Reported measurements

## Tl (I)
Experimental results
heat of fusion: 1 kcal/mol

## LiH (Fm-3m, rock-salt)
Experimental results
heat of fusion: 5.1 kcal/mol

## Hf(BH4)4
Experimental results
heat of fusion: 3.4 kcal/mol

## NH4I
Experimental results
heat of fusion: 5 kcal/mol

## SiO2 (α, high-temperature form, labelled α in source)
Experimental results
heat of fusion: 2 kcal/mol

## SiCl4
Experimental results
heat of fusion: 1.9 kcal/mol

## AsCl3
Experimental results
heat of fusion: 2.4 kcal/mol

## NaBr
Experimental results
heat of fusion: 6.1 kcal/mol

## SiO2
Experimental results
heat of fusion: 1.9 kcal/mol

## TlCl
Experimental results
heat of fusion: 4 kcal/mol

## Se (trigonal)
Experimental results
heat of fusion: 1.5 kcal/mol

## PbCl2
Experimental results
heat of fusion: 5.2 kcal/mol

## Se (hexagonal)
Experimental results
heat of fusion: 1.5 kcal/mol

## BiBr3
Experimental results
heat of fusion: 5.2 kcal/mol

## ZnSeO3
Experimental results
heat of fusion: 11 kcal/mol